Experimental results

In the laboratory, Al (Fm-3m, film, fcc) shows a unit cell of a = 4.035 Å.
In the laboratory, Ca3Fe2(SiO4)3 (Ia-3d, andradite (garnet)) shows a unit cell of a = 12.091 Å.
In the laboratory, Pr2(SO4)3 shows a unit cell of a = 21.71 Å, b = 6.941 Å, c = 6.722 Å.
In the laboratory, Dy3Al5O12 (Ia-3d, garnet) shows a unit cell of a = 12.06 Å.
In the laboratory, La2S3 (orthorhombic) shows a unit cell of a = 7.584 Å, b = 4.144 Å.
In the laboratory, NH4I (Fm-3m, rock salt, above 255 K) shows a unit cell of a = 7.25 Å.
According to lab measurements, Be (P63/mmc, hcp, 298 K) has a unit cell of a = 2.28 Å, c = 3.58 Å.
In the laboratory, Pd3Pb2Se2 shows a unit cell of a = 5.888 Å.
According to lab measurements, Fe2Al4Si5O18 (Fe-cordierite (cordierite type), 298 K) has a unit cell of c = 9.287 Å.
In the laboratory, CuGaS0.5Se1.5 (I-42d, chalcopyrite) shows a unit cell of a = 5.511 Å, c = 10.882 Å.
In the laboratory, AmAs (Fm-3m, NaCl type) shows a unit cell of a = 5.874 Å.
In the laboratory, CuAlTe2 shows a unit cell of a = 5.93 Å.
In the laboratory, CaAl3(SO4)(PO4)(OH)6 shows a unit cell of a = 6.97 Å, c = 16.29 Å.
In the laboratory, HfF4 (monoclinic) shows a unit cell of a = 9.469 Å, b = 9.86 Å, c = 7.635 Å.
In the laboratory, Yb(PO3)3 (R3, R3 form, hexagonal axes) shows a unit cell of a = 20.974 Å, c = 12.134 Å.
According to lab measurements, Fe5Zn21 (D8_1-3) has a unit cell of a = 8.98 Å.
In the laboratory, Sm6Al3.33S14 (Ce6Al3.33S14 type) shows a unit cell of a = 9.79 Å, c = 6.06 Å.
In the laboratory, Ca5(SiO4)2CO3 (spurrite) shows a unit cell of a = 10.49 Å, b = 6.705 Å, c = 14.15 Å.
In the laboratory, RbAuF4 (I4/mcm, powder, KBrF4 type) shows a unit cell of a = 6.18 Å, c = 11.85 Å.
According to lab measurements, TaB (orthorhombic) has a unit cell of a = 3.28 Å, b = 8.671 Å, c = 3.156 Å.
According to lab measurements, La1.8Sr0.2CuO4 (powder) has a unit cell of a = 3.77 Å, c = 13.224 Å.
In the laboratory, C (Im-3, film, cubic, diamond-like layers) shows a unit cell of a = 4.28 Å.
In the laboratory, (PbS)1.13TaS2 (orthorhombic misfit layer, PbS sublattice) shows a unit cell of c = 24 Å.
In the laboratory, CuGa0.25In0.75S1.5Se0.5 (film, chalcopyrite, sphalerite subcell, spray-pyrolysed) shows a unit cell of a = 5.59 Å.
According to lab measurements, H2Se (cubic, CO2 type, 103 K) has a unit cell of a = 6.02 Å.
According to lab measurements, Sr (Fm-3m, fcc, 298 K) has a unit cell of a = 6.06 Å.
In the laboratory, Y1.4Gd0.6Tm1.0Fe4.2Ga0.8O12 (Ia-3d, film, garnet, epitaxial on gadolinium gallium garnet, Ne-implanted) shows a unit cell of a = 12.375 Å.
In the laboratory, Ba2Al4Si6O20(H2O)8 (edingtonite) shows a unit cell of a = 9.6 Å, b = 9.6 Å, c = 6.54 Å.
According to lab measurements, YbEr2Se4 (α, rhombohedral CaHo2Se4 type) has a unit cell of a = 4.07 Å, c = 20.37 Å.
According to lab measurements, Gd0.5Er0.5CrO3 (ceramic, orthorhombic perovskite, 298 K) has a unit cell of a = 5.522 Å, b = 7.565 Å, c = 5.269 Å.
In the laboratory, KAlSi3O8 (high sanidine) shows a unit cell of a = 8.605 Å.
In the laboratory, Sm3Co0.5SnS7 (hexagonal) shows a unit cell of a = 9.821 Å, c = 6.126 Å.